Q: What thermal conductivity has been measured for SiO2 (quartz, soil constituent, 283 K)?
A: 8.8 W/(m K).

Q: What thermal conductivity has been measured for CsI (227 K)?
A: 1.414 W/(m K).